Measurements on Ba4Co2Fe36O60 (U-type, 298 K) yield a saturation magnetisation of 0.3624 T.
Measurements on MnBi (298 K) yield a saturation magnetisation of 0.78 T.